Y3MnB7 (298 K) by measurement -> unit cell a = 3.46 Å, b = 15.7 Å, c = 9.31 Å
SrAl3(PO4)(PO3OH)(OH)6 (goyazite) by measurement -> unit cell a = 7.01 Å
AgTaO3 (monoclinic perovskite) by measurement -> unit cell a = 3.93 Å, b = 3.91 Å, c = 3.93 Å
Be12Fe (tI26) by measurement -> unit cell a = 7.25 Å
Ti2AlNb (O, orthorhombic, approximate stoichiometry) by measurement -> unit cell b = 9.4 Å
NH3OHClO4 (orthorhombic) by measurement -> unit cell a = 7.52 Å, b = 7.14 Å, c = 15.99 Å
CdSe (zincblende) by measurement -> unit cell a = 6.04 Å
Na6Ca2(Al6Si6O24)(SO4)2 (haüyne, 306 K) by measurement -> unit cell a = 9.12 Å
Ni44Co6Mn40Sn10 (Fm-3m, polycrystal, L21 austenite, 410 K) by measurement -> unit cell a = 5.99 Å
UN (Fm-3m, rock-salt) by measurement -> unit cell a = 4.9 Å
PuTe1.8 (P4/nmm, tetragonal, Fe2As type) by measurement -> unit cell a = 4.33 Å, c = 8.98 Å
BaHg11 (Pm-3m, D2e) by measurement -> unit cell a = 9.59 Å
CsSO3F (I41/a, H0_4 type) by measurement -> unit cell a = 5.62 Å, c = 14.16 Å
NaAl(PO4)F (lacroixite, monoclinic) by measurement -> unit cell b = 8.21 Å
CrSb2 (loellingite) by measurement -> unit cell b = 6.87 Å
LiCu2BP2O8(OH)2 (orthorhombic) by measurement -> unit cell a = 5.32 Å, b = 7.94 Å, c = 17.46 Å